[measured] ErPt (298 K): formation enthalpy = -237 kJ/mol
[measured] MnSi (298 K): formation enthalpy = -65 kJ/mol
[measured] Cs2S: formation enthalpy = -343 kJ/mol
[measured] FeS (α, iron-rich pyrrhotite): formation enthalpy = -100 kJ/mol
[measured] Sc2O3 (cubic, 298 K): formation enthalpy = -1910 kJ/mol
[measured] CaSiO3 (pseudo-wollastonite, 298 K): formation enthalpy = -1630 kJ/mol
[measured] Mg2SiO4 (forsterite, 298 K): formation enthalpy = -2180 kJ/mol
[measured] HoN (Fm-3m, rock salt): formation enthalpy = -356 kJ/mol
[measured] Ca(OH)2 (298 K): formation enthalpy = -994 kJ/mol
[measured] WO2 (298 K): formation enthalpy = -563 kJ/mol
[measured] TaCl3 (nonstoichiometric phase): formation enthalpy = -540 kJ/mol
[measured] CsBO2 (298 K): formation enthalpy = -972 kJ/mol